Experimental results

Cu2HgSnTe4 (tetragonal) was studied experimentally, and its unit cell equals c = 12.28 Å.
As measured, La2Mo2O9 (P213, β, cubic, 890 K) is found to have a unit cell of a = 7.201 Å.
ZrSiO4 (zircon) was studied experimentally, and its unit cell equals a = 6.59 Å, c = 5.94 Å.
As measured, Zn3Sb2 (α) is found to have a unit cell of a = 15.212 Å, c = 74.83 Å.
As measured, NH4VO3 is found to have a unit cell of a = 5.827 Å, b = 11.782 Å, c = 4.905 Å.
As measured, Eu(OH)3 (P63/m, hexagonal) is found to have a unit cell of a = 6.365 Å, c = 3.645 Å.
As measured, Cu2Dy2O5 (powder, orthorhombic indexing, axis b') is found to have a unit cell of b = 10.84 Å.
As measured, Ca10CO3(PO4)6H2O (H5_7 type) is found to have a unit cell of a = 9.42 Å, c = 6.89 Å.
FeAsS (arsenopyrite type, 298 K) was studied experimentally, and its unit cell equals b = 5.724 Å.
As measured, Gd2ClC (R-3m) is found to have a unit cell of a = 3.69 Å, c = 20.308 Å.
Gd0.70B6 (metal-deficient limit of homogeneity range) was studied experimentally, and its unit cell equals a = 4.111 Å.
Ce2Ni22C3 (orthorhombic) was studied experimentally, and its unit cell equals a = 11.384 Å, b = 15.024 Å, c = 14.671 Å.
PbNb2O6 (orthorhombic ferroelectric) was studied experimentally, and its unit cell equals a = 17.65 Å, b = 17.91 Å, c = 7.736 Å.
Y6Ge2.5S14 (hexagonal) was studied experimentally, and its unit cell equals a = 9.73 Å, c = 5.826 Å.
As measured, CoTe (NiAs type) is found to have a unit cell of a = 3.888 Å.
As measured, Cr(NH3)6CuCl5 (Fd-3c) is found to have a unit cell of a = 22.24 Å.